Experimental results

- Th (Fm-3m, fcc, 295 K): resistivity (lab-measured) 15 μΩ cm
- Cs (Im-3m, bcc, solid at melting point, 301.8 K): resistivity (lab-measured) 22 μΩ cm
- Ni (Fm-3m, fcc, 298 K): resistivity (lab-measured) 6.5 μΩ cm
- In (conductivity, 273 K): resistivity (lab-measured) 8.3 μΩ cm
- Eu (residual resistivity subtracted, 150 K): resistivity (lab-measured) 75 μΩ cm
- Ta2C (β, hexagonal): resistivity (lab-measured) 40 μΩ cm
- Sn (body-centred tetragonal): resistivity (lab-measured) 11 μΩ cm
- NiSi (film, approximate, silicide formed at 350-750 C): resistivity (lab-measured) 14 μΩ cm
- In (bulk, approximate value, 293 K): resistivity (lab-measured) 9.3 μΩ cm
- NiGe (film): resistivity (lab-measured) 15 μΩ cm
- Bi2Sr2CaCu2O8 (Tc 83 K, along a, 120 K): resistivity (lab-measured) 130 μΩ cm
- Mg (printed as conductivity, 298 K): resistivity (lab-measured) 4.4 μΩ cm
- Pu (380 K): resistivity (lab-measured) 141 μΩ cm
- Fe0.737Si0.166Al0.097 (sendust, 9.6 wt% Si, 5.4 wt% Al): resistivity (lab-measured) 80 μΩ cm
- Cu0.951Zn0.049 (polycrystal, 273 K): resistivity (lab-measured) 2.8 μΩ cm
- Co70.3Fe4.7Si15B10 (amorphous, melt-quenched ribbon, field annealed, 298 K): resistivity (lab-measured) 134 μΩ cm
- Al0.9448Mg0.0552 (293 K): resistivity (lab-measured) 5.3 μΩ cm
- In (electrodeposit, 295 K): resistivity (lab-measured) 8.8 μΩ cm
- Zn (film, metal coating): resistivity (lab-measured) 5.9 μΩ cm
- Al2Cu: resistivity (lab-measured) 6 μΩ cm
- Lu (P63/mmc, hcp, 77 K): resistivity (lab-measured) 16 μΩ cm
- Fe29Ni49P14B6Si2 (amorphous): resistivity (lab-measured) 140 μΩ cm
- V (400 K): resistivity (lab-measured) 28 μΩ cm
- U3Si2 (P4/mbm, β, D5a): resistivity (lab-measured) 150 μΩ cm